HfB2 by measurement -> resistivity 11 μΩ cm
Pt (printed as conductivity) by measurement -> resistivity 11 μΩ cm
Na (bcc, 273 K) by measurement -> resistivity 4.3 μΩ cm
Rh (273 K) by measurement -> resistivity 4.3 μΩ cm